Values from experiment

composition & method & activation energy of diffusion [eV] \\
\hline
InAs (F-43m, zincblende, for Cd) & experiment & 1.15 \\